Measured properties

[measured] InSb (corrected for carrier velocity spread, 300 K): electron mobility = 8 m²/(V s)
[measured] InP (highest observed, 77 K): electron mobility = 8 m²/(V s)
[measured] Te (purest samples): electron mobility = 0.17 m²/(V s)
[measured] Bi (2.4e+18 carriers per cm³, high purity, largest in-plane tensor component, in the basal plane, 300 K): electron mobility = 3.2 m²/(V s)
[measured] InAs (polycrystal, n-type, 773 K): electron mobility = 0.6 m²/(V s)
[measured] GaSb (298 K): electron mobility = 0.4 m²/(V s)